## Cr2Al
Experimental results
density: 5.633 g/cm³

## TbFe10Mo2 (I4/mmm, ThMn12 type, theoretical density from lattice constants)
Experimental results
density: 8.6411 g/cm³

## TlGdSe2 (monoclinic)
Experimental results
density: 7.13 g/cm³

## MoO3 (Pnma, molybdite)
Experimental results
density: 4.72 g/cm³

## Zn2SiO4 (willemite, 298 K)
Experimental results
density: 4.251 g/cm³

## Al2O3 (corundum, synthetic, vanadium-doped)
Experimental results
density: 3.99 g/cm³

## HgSe (F-43m, zincblende)
Experimental results
density: 8.22 g/cm³

## RbMnO4 (298 K)
Experimental results
density: 3.325 g/cm³

## SiO2 (amorphous, lechatelierite, specific gravity)
Experimental results
density: 2.19 g/cm³

## Na2In2SiS6 (monoclinic, calculated from cell)
Experimental results
density: 3.065 g/cm³

## Fe0.879Si0.121 (polycrystal, Fe-6.5 wt% Si, rapidly quenched)
Experimental results
density: 7.48 g/cm³

## Bi (average of listed range, 298 K)
Experimental results
density: 9.78 g/cm³

## Mg(ReO4)2(H2O)4
Experimental results
density: 3.51 g/cm³

## Cu6Zn3As4S12 (hexagonal, calculated from X-ray cell)
Experimental results
density: 4.38 g/cm³

## S (rhombic, 291 K)
Experimental results
density: 2.056 g/cm³

## K2Mg6(Al2Si6O20)F4 (fluorophlogopite)
Experimental results
density: 2.8 g/cm³

## HAl(UO2)(PO4)(OH)3(H2O)4 (ranunculite, monoclinic (pseudoorthorhombic), directly measured)
Experimental results
density: 3.4 g/cm³

## Cu(ClO4)2(H2O)6 (monoclinic, 298 K)
Experimental results
density: 2.22 g/cm³

## V (Im-3m, W type)
Experimental results
density: 6.097 g/cm³

## CsI3
Experimental results
density: 4.47 g/cm³

## CuS (covellite)
Experimental results
density: 4.67 g/cm³

## Li2SO4(H2O)
Experimental results
density: 2.052 g/cm³

## Hg5CrO6 (C2/c, wattersite)
Experimental results
density: 8.91 g/cm³

## SnTe (Fm-3m, rock-salt, 300 K)
Experimental results
density: 6.4 g/cm³